Experimental results

By experiment, one obtains for Nb5Si3 (along a, 293 to 923 K) a linear thermal expansion coefficient of 7.3 10⁻⁶/K.
By experiment, one obtains for Al2SiO5 (sillimanite, along c, 298 to 1073 K) a linear thermal expansion coefficient of 4 10⁻⁶/K.
Measurements on ZrO2 (ceramic, monoclinic, mean up to the upper temperature) yield a linear thermal expansion coefficient of 7.7 10⁻⁶/K.
Measurements on SiO2 (amorphous, film, ion-beam sputtered, annealed at 750 C) yield a linear thermal expansion coefficient of 0.569 10⁻⁶/K.
By experiment, one obtains for Tl (hexagonal, along c, 298 K) a linear thermal expansion coefficient of 37.2 10⁻⁶/K.
Measurements on Ca5(PO4)3OH (apatite, along a, 298 to 1173 K) yield a linear thermal expansion coefficient of 13 10⁻⁶/K.
By experiment, one obtains for Ga (293 K) a linear thermal expansion coefficient of 19 10⁻⁶/K.
By experiment, one obtains for ScB2 (along a, 293 to 873 K) a linear thermal expansion coefficient of 6.8 10⁻⁶/K.
Measurements on W (bcc, 273 to 773 K) yield a linear thermal expansion coefficient of 4.6 10⁻⁶/K.
Measurements on Cr2GeC (211 MAX phase, along c) yield a linear thermal expansion coefficient of 17.2 10⁻⁶/K.
Measurements on CuO (monoclinic) yield a linear thermal expansion coefficient of 7.4 10⁻⁶/K.
By experiment, one obtains for In (polycrystal, 400 K) a linear thermal expansion coefficient of 40.3 10⁻⁶/K.
By experiment, one obtains for GaAs (500 K) a linear thermal expansion coefficient of 6.5 10⁻⁶/K.
Measurements on Ni (Fm-3m, fcc, 298 to 1173 K) yield a linear thermal expansion coefficient of 16.3 10⁻⁶/K.
Measurements on Fe (800 K) yield a linear thermal expansion coefficient of 16.8 10⁻⁶/K.
By experiment, one obtains for NaBrO3 (P213, 298 K) a linear thermal expansion coefficient of 31.5 10⁻⁶/K.
Measurements on Al (>99.5% pure) yield a linear thermal expansion coefficient of 23.6 10⁻⁶/K.
Measurements on GeO2 (P42/mnm, tetragonal, along c, 300 K) yield a linear thermal expansion coefficient of 1.61 10⁻⁶/K.
Measurements on SiO2 (amorphous, 273 to 373 K) yield a linear thermal expansion coefficient of 0.45 10⁻⁶/K.
By experiment, one obtains for NbN0.89 (93 to 300 K) a linear thermal expansion coefficient of 4.38 10⁻⁶/K.
Measurements on Ca3Al2O6 (273 to 1073 K) yield a linear thermal expansion coefficient of 10 10⁻⁶/K.
Measurements on MgF2 (along c, 283 K) yield a linear thermal expansion coefficient of 13.7 10⁻⁶/K.
Measurements on Ta (298 to 1366 K) yield a linear thermal expansion coefficient of 7.02 10⁻⁶/K.
By experiment, one obtains for Cu (polycrystal, oxygen-free high-conductivity copper, 99.95%, 973 K) a linear thermal expansion coefficient of 20.6 10⁻⁶/K.